As measured, Er2(SO4)3 (298 K) is found to have a density of 3.68 g/cm³.
Sn (tetragonal, printed as specific gravity) was studied experimentally, and its density equals 7.31 g/cm³.